Values from experiment

By experiment, one obtains for GaSe (ε) a unit cell of c = 15.92 Å. Measurements on Na2SO4 (thenardite) yield a unit cell of b = 12.3 Å, c = 9.8 Å. By experiment, one obtains for Ba (bcc, 298 K) a unit cell of a = 5.02 Å. By experiment, one obtains for NH4I (rock-salt) a unit cell of a = 7.26 Å. Measurements on HfN (fcc) yield a unit cell of a = 4.52 Å. By experiment, one obtains for Gd (Im-3m, bcc, approximate (±1%), high-temperature phase above 1262 C) a unit cell of a = 4.06 Å. By experiment, one obtains for Sr((UO2)(CrO4)(OH))2(H2O)8 a unit cell of a = 8.92 Å, b = 9.96 Å, c = 11.6 Å. By experiment, one obtains for PbNb2O6 (ceramic, orthorhombic, quenched) a unit cell of a = 17.65 Å, b = 17.95 Å, c = 3.87 Å. By experiment, one obtains for HIO3 a unit cell of a = 5.54 Å, b = 5.89 Å, c = 7.73 Å. Measurements on Na3(K17Ca7)Ca4(Al24Si24O96)(SO3)6F6(H2O)4 (steudelite) yield a unit cell of a = 12.9 Å, c = 21.28 Å. Measurements on TiCl3 (gamma) yield a unit cell of a = 6.14 Å, c = 17.4 Å. Measurements on Ag2CrO4 (orthorhombic) yield a unit cell of a = 7.02 Å, b = 10.06 Å, c = 5.54 Å. Measurements on Na2Al2Si3O10 (metanatrolite, dehydrated natrolite, 598 K) yield a unit cell of a = 16.22 Å, b = 17.03 Å, c = 6.44 Å. Measurements on Cu3P (hexagonal) yield a unit cell of c = 7.13 Å. By experiment, one obtains for TmAs (Fm-3m, NaCl type) a unit cell of a = 5.71 Å. By experiment, one obtains for V (Im-3m, bcc) a unit cell of a = 3.03 Å. Measurements on BaSi2 (orthorhombic BaSi2 type, 300 K) yield a unit cell of a = 8.94 Å, b = 6.73 Å, c = 11.55 Å. By experiment, one obtains for Pb11Sb13S32 (disulfodadsonite) a unit cell of b = 17.42 Å. By experiment, one obtains for CuMn2O4 (Fd-3m, spinel, 298 K) a unit cell of a = 8.33 Å. Measurements on Na2CuF4 yield a unit cell of a = 3.26 Å, b = 9.35 Å, c = 5.6 Å. Measurements on PbTe (Fm-3m, film, rock-salt, laser autoepitaxy on PbTe) yield a unit cell of a = 6.46 Å. Measurements on GdNa3(P3O9)2(H2O)9 (R-3c) yield a unit cell of a = 30.99 Å, c = 13.01 Å. Measurements on Ti (Im-3m, β) yield a unit cell of a = 3.31 Å. Measurements on Ge2Sb2Te5 (trigonal) yield a unit cell of c = 17.28 Å.